Values from experiment

composition, source, static permittivity
"CdS (clamped; hexagonal, class 6mm, along c)", experimental, 9.53
"Pb0.6Ca0.4(Ni0.3333Nb0.6667)O3 (ceramic, at 3.2 GHz)", experimental, 94
"SiO2 (quartz, X cut, along a)", experimental, 4.5
"Sb2Se3 (orthorhombic, along c)", experimental, 120
"NaCl (Fm-3m, halite, at 400 MHz)", experimental, 5.6
"PbZr0.9Ti0.1O3 (film, epitaxial (111) sputtered film on Pt/sapphire, along [111])", experimental, 350
"NiWO4 (ceramic, at microwave frequency)", experimental, 13.3
"Al2O3 (ceramic, at 2 GHz)", experimental, 9
"Bi6Zn2Nb4O21 (ceramic, at microwave frequency, Nb may be partly substituted by V)", experimental, 76
"SrTiO3 (approximate, 80 K)", experimental, 1900
"BeO (ceramic, 99.5% beryllia, at 1 GHz)", experimental, 6.8
"K0.465Na0.465Li0.07NbO3 (ceramic, perovskite, 298 K)", experimental, 950